Reported measurements

compound & method & activation energy of diffusion [eV] \\
\hline
K (for K) & experiment & 0.4228 \\
V (Im-3m, bcc, for O) & experiment & 1.2706 \\
Ta (Im-3m, bcc, dilute limit, for T) & experiment & 0.162 \\
Ge (interstitial, for Li) & experiment & 0.5 \\
Pb (fit over all existing self-diffusion data, for Pb) & experiment & 1.13 \\
InP (for In) & experiment & 3.9 \\
KCl (for Rb, 880 to 1036 K) & experiment & 2.04 \\
Fe (α, for N) & experiment & 0.76755 \\
Fe0.917O (polycrystal, for Fe, 973 to 1393 K) & experiment & 1.31 \\
Nb (interstitial impurity, for O) & experiment & 1.2 \\
Nb (Im-3m, bcc, for C) & experiment & 1.4319 \\
Fe (γ, dilute solution, for P, 1553 to 1623 K) & experiment & 3.02 \\
Si (for Fe, 303 to 1523 K) & experiment & 0.68 \\
Si (for Bi) & experiment & 3.66 \\
InSb (effective diffusion coefficient, alloyed In + 1% S source, for S, 633 to 773 K) & experiment & 1.4 \\
Ti (dilute, for Mo, 1173 to 1523 K) & experiment & 1.86 \\